composition & method & unit cell \\
\hline
CoAl2O4 (Fd-3m, spinel) & experiment & a = 8.104 Å \\